Values from experiment

Researchers measured Al4SO4(OH)10(H2O)5 (basaluminite, calculated from X-ray cell) and found that its density is 2.24 g/cm³. Researchers measured Na2Al2Si3O10(H2O)2 (natrolite, printed as specific gravity) and found that its density is 2.23 g/cm³.